compound	hyperfine field (experimental) [kOe]
FeOOH (δ, Fe3+, second of two sites, for Fe, 0 K)	505
Ti0.72Fe2.28O4 (Fd-3m, spinel, Fe2+, subspectrum 2, for Fe, 4.2 K)	418
CuFe2S3 (cubanite, for Fe)	332
Fe5C2 (χ (Hägg carbide), highest-field Fe site, for Fe, 298 K)	222
DyFeO3 (for Fe, 4.2 K)	554
Fe3B (saturation value, one of three Fe sites, for Fe)	305
EuS (151Eu, Eu2+, for Eu, 4.2 K)	331
Fe3O4 (magnetite, low-temperature (below Verwey transition), tetrahedral Fe3+ site, for Fe, 78 K)	504
IrMnSn (for Sn, 4.2 K)	59.3
Co (hcp, low temperature, zero applied field, for Co)	228
FeCO3 (for Fe, 4.2 K)	170
Eu2Mg17 (for Eu, 0.86 K)	215
Fe3O4 (magnetite, stoichiometric, sextet with 59.8% of area, for Fe, 298 K)	461
Co2SnTi (for Sn, 77 K)	76
Mn2Sb (for Sb, 196 K)	228
Ni0.53Fe2.43O4 (spinel, octahedral Fe3+ sextet, for Fe, 87 K)	549
Ni3Fe (disordered, quenched from 800 C, average field, for Fe)	288.9
Fe3O4 (magnetite, spinel, B site, averaged Fe2+/Fe3+ by electron hopping, for Fe, 300 K)	453
CoFe2O4 (Fd-3m, inverse spinel, tetrahedral A site, for Fe, 90 K)	510
Ni2MnSb (for Sb, 77 K)	293
FeF3 (for Fe)	622
Fe2O3 (α, for Fe, 296 K)	518
FeOOH (α (goethite), extrapolated to 0 K, for Fe, 0 K)	504
Th2Fe17N2.6 (6c site, for Fe, 85 K)	357